Zn2VO4 (Fd-3m, spinel) by measurement -> unit cell a = 8.39 Å
CuInTe2 (I-42d, chalcopyrite, 298 K) by measurement -> unit cell a = 6.18 Å, c = 12.37 Å
ThCo (CrB type) by measurement -> unit cell a = 3.74 Å, b = 10.88 Å, c = 4.16 Å
W2C (P63/mmc, L'3) by measurement -> unit cell a = 2.99 Å, c = 4.71 Å
ThAl (CrB type) by measurement -> unit cell a = 4.42 Å, b = 11.45 Å, c = 4.19 Å
Tl2PbFe(NO2)6 by measurement -> unit cell a = 10.41 Å
La0.1Ir4Ge0.3Sb11.7 (Im-3, polycrystal, skutterudite, nominal composition, refined La occupancy 0.08) by measurement -> unit cell a = 9.24 Å
Rb3Na3Sc2(MoO4)6 by measurement -> unit cell a = 10.79 Å, b = 12.5 Å, c = 18.65 Å
NH4CN (tetragonal) by measurement -> unit cell a = 4.17 Å, c = 7.62 Å
LaBO3 (aragonite type) by measurement -> unit cell a = 8.25 Å, b = 5.87 Å, c = 5.1 Å
Zn3(VO4)2(H2O)3 (P-6) by measurement -> unit cell a = 6.08 Å, c = 7.18 Å
(UO2SO4)2(H2SO4)(H2O)5 by measurement -> unit cell a = 12.86 Å, b = 12.99 Å, c = 11.57 Å
BeS (cubic) by measurement -> unit cell a = 4.86 Å
CuNdS2 (monoclinic, unique axis c) by measurement -> unit cell a = 6.43 Å, b = 6.83 Å, c = 7.17 Å
Th (Fm-3m, fcc) by measurement -> unit cell a = 5.09 Å
NH4HF2 (orthorhombic) by measurement -> unit cell a = 8.41 Å, b = 8.16 Å, c = 3.67 Å